Values from experiment

- MnSi (P213, B20, given as equilibrium crystallization temperature from phase diagram): melting point (measured) 1276 °C
- IrF6: melting point (measured) 43.8 °C
- Mn9Si2 (incongruent): melting point (measured) 1060 °C
- NiO (Fm-3m, rocksalt): melting point (measured) 1957 °C
- LiBr (Fm-3m): melting point (measured) 551 °C
- Mo2B5 (hexagonal): melting point (measured) 2100 °C
- Ta0.8Zr0.2C: melting point (measured) 3930 °C
- Na2SO4 (Fddd): melting point (measured) 884 °C
- O2F2 (solid): melting point (measured) -163 °C
- WB4 (hexagonal): melting point (measured) 2020 °C
- KN(SO2F)2: melting point (measured) 100 °C
- SrZnF4: melting point (measured) 729 °C
- NaAlSi3O8 (albite, dry, zero water pressure): melting point (measured) 1115 °C
- CdGeAs2: melting point (measured) 665 °C
- Na2CoP1.5As0.5O7 (approximate): melting point (measured) 700 °C
- Sr2V2O7: melting point (measured) 1010 °C
- Na (Im-3m, bcc): melting point (measured) 97.8 °C
- SnP3: melting point (measured) 530 °C
- PBr3: melting point (measured) -40 °C
- Ta8ZrC9: melting point (measured) 3907 °C
- SO2: melting point (measured) -72.7 °C
- In(ClO4)3(H2O)8 (approximate): melting point (measured) 80 °C
- SiH3I: melting point (measured) -57 °C
- KHSO4: melting point (measured) 218 °C
- Bi: melting point (measured) 269.2 °C
- Bi2S3 (bismuthinite): melting point (measured) 760 °C
- PbSiO3 (monoclinic): melting point (measured) 765 °C
- Cu2CdGeTe4 (incongruent): melting point (measured) 545 °C
- AlCl3 (sublimes at 180 C at ambient pressure): melting point (measured) 192.6 °C
- Ag2S (Ag2S-I): melting point (measured) 838 °C
- Au: melting point (measured) 1075 °C
- N3Br (solid): melting point (measured) -45 °C